| formula | cohesive energy [kcal/mol], lab-measured |
|---|---|
| Zr (heat of atomisation) | 146 |
| WCl2 (standard atomization enthalpy) | 322.1 |
| Eu (Im-3m, bcc, enthalpy of atomization, 298 K) | 43.1 |
| Cs2S (experimental atomization energy per formula unit) | 188.6 |
| B (amorphous, 0 K) | 133.62 |
| ZnS | 147 |
| Al (standard sublimation enthalpy) | 76.2 |
| Ag (fcc, sublimation heat at 0 K, 0 K) | 69 |
| Cu (fcc, sublimation enthalpy to monatomic gas, 298.15 K) | 80.5 |
| Eu (heat of formation of gaseous atoms) | 43 |
| Cd (enthalpy of sublimation) | 26.8 |
| K (atomisation enthalpy at 298 K, 298 K) | 21.51 |
| Al (heat of atomization at 25 C, 298 K) | 78 |
| Zr (sublimation enthalpy at 25 C, 298 K) | 146.2 |
| CaO (atomization energy per formula unit) | 253.9 |
| Ag (enthalpy of atomisation at 298 K, not 0 K, 298 K) | 69.12 |
| Ba (Im-3m, bcc, enthalpy of atomization, 298 K) | 42.5 |
| K (heat of sublimation at 25 C, 298 K) | 21 |
| Rh (Fm-3m, fcc, latent heat of sublimation) | 138 |
| Pb (sublimation enthalpy at 298 K, 298 K) | 48.5 |
| Er (enthalpy of formation of monatomic gas at 0 K, 0 K) | 76.08 |
| Np (enthalpy of atomisation at 298 K, 298 K) | 109 |
| Zr (heat of sublimation) | 146 |
| U (enthalpy of atomisation at 298 K, 298.15 K) | 127 |
| Ta (heat of atomization at 25 C, 298 K) | 187 |
| Pt (heat of sublimation at melting point) | 132.2 |
| Cu (sublimation heat extrapolated to 0 K, 0 K) | 82.06 |
| Ni (enthalpy of vaporization, solid to gaseous atoms) | 101 |
| Ag | 68.3 |
| Dy (enthalpy of sublimation at 298 K, 298 K) | 71 |
| K (heat of sublimation at 25 C, 298 K) | 21.52 |
| Sr (enthalpy of formation of gaseous atoms, 298 K) | 39.2 |